{"formula": "Cr (298 K)", "source": "measured", "standard entropy [J/(mol K)]": 23.543}
{"formula": "AgNO3 (298 K)", "source": "measured", "standard entropy [J/(mol K)]": 141.5}
{"formula": "Sb2O3 (cubic, 298 K)", "source": "measured", "standard entropy [J/(mol K)]": 132.7}
{"formula": "MgO (cubic, 298 K)", "source": "measured", "standard entropy [J/(mol K)]": 26.9}
{"formula": "NaBr(H2O)2 (monoclinic, 298 K)", "source": "measured", "standard entropy [J/(mol K)]": 176}
{"formula": "Na3AlF6 (II)", "source": "measured", "standard entropy [J/(mol K)]": 238.4}
{"formula": "Bi2O3 (298 K)", "source": "measured", "standard entropy [J/(mol K)]": 151.2}
{"formula": "PH4Br (298 K)", "source": "measured", "standard entropy [J/(mol K)]": 110.04}
{"formula": "KAlSi3O8 (sanidine, 298 K)", "source": "measured", "standard entropy [J/(mol K)]": 238}
{"formula": "WO2.90 (298 K)", "source": "measured", "standard entropy [J/(mol K)]": 73.27}
{"formula": "Al2SiO5 (kyanite, 298 K)", "source": "measured", "standard entropy [J/(mol K)]": 82.3}
{"formula": "Ca2Al2SiO7 (gehlenite, Al/Si disordered)", "source": "measured", "standard entropy [J/(mol K)]": 209.8}
{"formula": "Mo2S3 (P21/m, 298 K)", "source": "measured", "standard entropy [J/(mol K)]": 117}
{"formula": "RbClO4 (orthorhombic, 298 K)", "source": "measured", "standard entropy [J/(mol K)]": 167}
{"formula": "Ag2FeSnSe4 (298 K)", "source": "measured", "standard entropy [J/(mol K)]": 334.9}
{"formula": "NiSO4", "source": "measured", "standard entropy [J/(mol K)]": 101}